Experimental results

Experiments find that Ba2NaNb5O15 (orthorhombic, subcell, true c is doubled, 298 K) has a unit cell of c = 3.995 Å. Experiments find that HoRh1.2Sn3.9 (tetragonal, approximate composition) has a unit cell of a = 13.747 Å, c = 9.683 Å. Experiment gives Li4.1Al0.1Si0.9S4 (high-temperature cubic) a unit cell of a = 10.063 Å. Experiments find that Ca2(OH)3Cl (II α) has a unit cell of a = 3.75 Å, c = 10.7 Å. Experiments find that Na (cI2) has a unit cell of a = 4.291 Å. Experiment gives CoCs3Cl5 (I4/mcm, tetragonal) a unit cell of a = 9.22 Å, c = 14.55 Å. Experiment gives (Sn0.77Bi0.23Se)1.150VSe2 (film, misfit layer, Sn1-xBixSe sublattice) a unit cell of a = 5.999 Å. Experiments find that La5O4Cl3(TeO3)2 has a unit cell of a = 13.044 Å, b = 5.73 Å, c = 10.211 Å. Experiments find that K2MoO2F4 (tetragonal) has a unit cell of a = 6.19 Å, c = 8.81 Å. Experiments find that Li3NiCoMnO6 (R-3m, α-NaFeO2 type) has a unit cell of a = 2.862 Å, c = 14.227 Å. Experiments find that OsSi2 (β) has a unit cell of a = 10.15 Å, b = 8.117 Å, c = 8.223 Å. Experiment gives CuIr2S4 (Fd-3m, cuproiridsite) a unit cell of a = 9.847 Å.